Reported measurements

In the laboratory, NiFe2O4 (Fd-3m, spinel, bulk) shows a saturation magnetisation of 0.34 T.

According to lab measurements, Fe0.562Ni0.438 (45 Permalloy, 45 wt% Ni, saturation flux density) has a saturation magnetisation of 1.6 T.

In the laboratory, Dy (along [11-20], 0 K) shows a saturation magnetisation of 3.7 T.

According to lab measurements, Co77Cr23 (P63/mmc, film, hcp, 25 nm thick film, 298 K) has a saturation magnetisation of 0.46 T.

According to lab measurements, CuFe2O4 (depends on thermal treatment, 0 K) has a saturation magnetisation of 0.2 T.

According to lab measurements, Y3Fe5O12 (polycrystal, approximate value, 4.2 K) has a saturation magnetisation of 0.25 T.

In the laboratory, CuFe2O4 (bulk sample, approximate) shows a saturation magnetisation of 0.17 T.

According to lab measurements, Sm2Fe17N2.5 (298 K) has a saturation magnetisation of 1.5 T.

In the laboratory, Gd (0 K) shows a saturation magnetisation of 2.6 T.

In the laboratory, TiO2 (film, approximate; defect-related ferromagnetism, undoped 220 nm laser-ablated film on LaAlO3, field in plane, 300 K) shows a saturation magnetisation of 0.025 T.

In the laboratory, Ni (Fm-3m, fcc, 300 K) shows a saturation magnetisation of 0.61 T.

In the laboratory, Ni0.266Zn0.66Cu0.09Fe1.968O4 (ceramic, sintered 7 h at 1050 C in air, slightly oxygen deficient (O4-delta)) shows a saturation magnetisation of 0.31 T.